Reported measurements

formula & method & solid solubility [per cm³] \\
\hline
Si (at the melting point of silicon, for O) & experiment & 2.6e+18 \\
InAs (codoped, Zn/S = 3:1, total Zn + S, for Zn + S, 1073 K) & experiment & 2.3e+20 \\
SiC (P63mc, 6H, at above 2500 C, for N) & experiment & 6e+20 \\
SiC (maximum, doped during sublimation growth, for Ti) & experiment & 3.3e+17 \\
Si (maximum, for S) & experiment & 3.8e+16 \\
SiC (P63mc, (0001) face, 6H, carbon face, for Ga, 2073 K) & experiment & 3e+18 \\
Si (some tabulated values extrapolated from lower temperatures, for Au, 1473 K) & experiment & 8e+16 \\
GaAs (for Au, 1108 K) & experiment & 1.5e+17 \\
Si (approximate value, for Sb, 1273 K) & experiment & 2e+19 \\
SiC (maximum, high temperature (about 2400 C), for N) & experiment & 8e+20 \\
Ge (maximum, for Sb) & experiment & 1e+19 \\
Si (for Cu, 873 K) & experiment & 2e+15 \\
Ge0.975Te (for Cu, 773 K) & experiment & 5.6e+20 \\
SiC (P63mc, 6H, at above 2500 C, for Cr) & experiment & 3e+17 \\
Ge (approximate value, for B, 873 K) & experiment & 5e+18 \\
CdTe (at maximum Cd pressure, for Tl, 1170 K) & experiment & 6.3e+17 \\
Si (for Zn, 1373 K) & experiment & 1e+16 \\
SiC (P63mc, 6H, maximum, above 2500 C, for Cu) & experiment & 1.2e+17 \\
Si (maximum, for Fe, 1598 K) & experiment & 3e+16 \\
Ge (for Ni, 1073 K) & experiment & 3.3e+15 \\
Si (near-intrinsic Si, equilibrium with liquid phase, for Au, 1573 K) & experiment & 1.6e+17 \\
SiC (P63mc, 6H, maximum, above 2500 C, for N) & experiment & 6e+20 \\
WSi2 (film, for P, 1273 K) & experiment & 6e+19 \\
SiC (P63mc, 6H, at above 2500 C, for W) & experiment & 2.5e+17 \\